Experiment gives MoSi2 (HV 0.10 (0.1 kgf load)) a Vickers hardness of 1290 kgf/mm².
Experiments find that BeO (ceramic) has a Vickers hardness of 1200 kgf/mm².
Experiments find that Ir (Fm-3m, fcc, annealed, approximate, 298 K) has a Vickers hardness of 220 kgf/mm².
Experiments find that Ru (P63/mmc, hcp (A3), melted) has a Vickers hardness of 455 kgf/mm².
Experiments find that WC ((0001) face, hexagonal) has a Vickers hardness of 2200 kgf/mm².
Experiment gives CuCoFeNi (fcc) a Vickers hardness of 157.3 kgf/mm².
Experiment gives Co32Cr28Ni32.94Al4.06Ti3 (Fm-3m, polycrystal, fcc, microhardness) a Vickers hardness of 313 kgf/mm².
Experiment gives W ((110) face, 200 g load, grown on a Pintsch wire) a Vickers hardness of 389 kgf/mm².